Reported measurements

Researchers measured CuIn0.73Ga0.27Se2 (film, slightly Cu-poor, Cu/(In+Ga) 0.8-0.9) and found that its optical gap is 1.16 eV.